{"formula": "Rh0.17Cu0.83 (calorimetric)", "source": "experimental", "Debye temperature [K]": 342}
{"formula": "ZnO (wurtzite, 300 K)", "source": "experimental", "Debye temperature [K]": 400}
{"formula": "Cd (high-temperature value, from about a third of theta to theta, resistivity)", "source": "experimental", "Debye temperature [K]": 130}
{"formula": "V (from low-temperature T^3 heat capacity, calorimetric)", "source": "experimental", "Debye temperature [K]": 380}
{"formula": "CsBr", "source": "experimental", "Debye temperature [K]": 148}
{"formula": "Sn (white)", "source": "experimental", "Debye temperature [K]": 170}
{"formula": "MgSiO3 (perovskite, from measured sound velocities and density, elastic, 298 K)", "source": "experimental", "Debye temperature [K]": 1094}
{"formula": "Rh (low-temperature limit, calorimetric)", "source": "experimental", "Debye temperature [K]": 478}
{"formula": "CaF2 (low-temperature limit, calorimetric)", "source": "experimental", "Debye temperature [K]": 508}
{"formula": "Eu (bcc, low-temperature value)", "source": "experimental", "Debye temperature [K]": 107}
{"formula": "Ba8Zn7.7Ge38.3 (clathrate, diffraction)", "source": "experimental", "Debye temperature [K]": 267}
{"formula": "Rh (from data near half the Debye temperature, calorimetric)", "source": "experimental", "Debye temperature [K]": 350}
{"formula": "Na (average over temperature range, calorimetric)", "source": "experimental", "Debye temperature [K]": 160}
{"formula": "Cu (from heat capacity at T near half the Debye temperature, calorimetric)", "source": "experimental", "Debye temperature [K]": 310}
{"formula": "PbTe (Fm-3m, rock-salt, 300 K)", "source": "experimental", "Debye temperature [K]": 130}
{"formula": "RbI (Fm-3m, NaCl structure, near 0 K, elastic, 0 K)", "source": "experimental", "Debye temperature [K]": 107.8}